{"formula": "Na2CsC60 (fcc, sample No. 1 of same nominal composition)", "source": "experimental", "superconducting temperature [K]": 10.5}
{"formula": "BaTh2Fe4As4(N0.7O0.3)2 (I4/mmm, 12442 type, maximum Tc)", "source": "experimental", "superconducting temperature [K]": 30}
{"formula": "LaO0.89F0.11FeAs", "source": "experimental", "superconducting temperature [K]": 26}
{"formula": "HfH0.18 (α, hydrogen or deuterium implanted at low temperature, maximum value, disordered layer)", "source": "experimental", "superconducting temperature [K]": 1.75}
{"formula": "Y0.5Pr0.5Ba2Cu3O7 (approximate, oxygen content nominal)", "source": "experimental", "superconducting temperature [K]": 30}
{"formula": "WO2.9 (polycrystal, Magnéli W20O58, filamentary, about 0.01% volume fraction, diamagnetic onset at 100 Oe, no resistive transition)", "source": "experimental", "superconducting temperature [K]": 80}
{"formula": "FeSe (onset of diamagnetic signal, approximate)", "source": "experimental", "superconducting temperature [K]": 8.5}
{"formula": "EuBa2Cu3O7 (orthorhombic YBa2Cu3O7 type, zero resistance, oxygen content 7-y)", "source": "experimental", "superconducting temperature [K]": 93.7}
{"formula": "Ti70Nb30 (β (bcc))", "source": "experimental", "superconducting temperature [K]": 6.8}
{"formula": "In (zero magnetic field)", "source": "experimental", "superconducting temperature [K]": 3.37}
{"formula": "Tl2Ba2CaCu2O8 (polycrystal, Tl-2212, sintered)", "source": "experimental", "superconducting temperature [K]": 107}
{"formula": "Mo6Se7.9S0.1 (polycrystal)", "source": "experimental", "superconducting temperature [K]": 6.15}